Measured properties

PdTe (P63/mmc, NiAs type, for Pd-Te) by measurement -> bond length 2.8 Å
Ba1.14Mo8O16 (triclinic, Mo(1)-O(4), regular clusters, for Mo-O) by measurement -> bond length 2.1 Å
Tl (P63/mmc, hcp, for Tl-Tl) by measurement -> bond length 3.4 Å
Cu (fcc, foil, reference value for EXAFS fit, for Cu-Cu) by measurement -> bond length 2.6 Å
Al2Si4O10(OH)2 (P-1, pyrophyllite, mean of four, Si2 site, for Si-O) by measurement -> bond length 1.6 Å
Al2BeO4 (Pnma, olivine, mean, octahedral site A(1), for Al-O) by measurement -> bond length 1.9 Å
NH4SnF3 (average of the three bonds in the pyramidal Sn(II) site, for Sn-F) by measurement -> bond length 2.1 Å
Mg28Ge10O48 (Pbam, Ge(2)-O(1), tetrahedral Ge, for Ge-O) by measurement -> bond length 1.8 Å
ErMoB3 (P21/m, for B-B) by measurement -> bond length 1.8 Å
Sb2.5C60 (P-3, mean within C60 units, for C-C) by measurement -> bond length 1.4 Å
Sm3Fe5O12 (Ia-3d, garnet, octahedral site, for Fe-O) by measurement -> bond length 2 Å
Pb4Sb4S11 (shortest bond at fivefold Sb(I) site, for Sb-S) by measurement -> bond length 2.4 Å
KAlF4 (P4/mbm, tetragonal, axial F, 2 bonds, for Al-F) by measurement -> bond length 1.8 Å
Yb2SiO5 (C2/c, RE Oxy B type, monoclinic B2/b, mean over SiO4 tetrahedron, for Si-O) by measurement -> bond length 1.6 Å
KMnCl3(H2O)2 (shorter of two listed Mn-Cl bonds, for Mn-Cl) by measurement -> bond length 2.6 Å
Rb2TeBr6 (for Te-Br) by measurement -> bond length 2.7 Å